Laboratory data

composition, source, unit cell
"Na2Mg3Si6O16(H2O)8 (loughlinite, crystal system uncertain)", measured, c = 5.3 Å
Zn2Gd8(SiO4)6O2 (P63/m), measured, "a = 9.37 Å, c = 6.8 Å"